Values from experiment

Measurements on Bi2Sr2Ca3Cu4O12 (2234) yield a unit cell of c = 44 Å.

By experiment, one obtains for FeF3 (R-3c, VF3 type) a unit cell of a = 5.205 Å, c = 13.321 Å.

By experiment, one obtains for Ca3Si6O15(H2O)6 (okenite, triclinic primitive cell) a unit cell of a = 9.84 Å, b = 7.2 Å, c = 21.33 Å.

By experiment, one obtains for GdCrS3 (orthorhombic) a unit cell of a = 13.8 Å, b = 16.54 Å, c = 3.95 Å.